According to lab measurements, InP (F-43m, at 826.6 nm, zincblende) has an extinction coefficient of 0.203.
According to lab measurements, Al (at 950 nm) has an extinction coefficient of 8.5.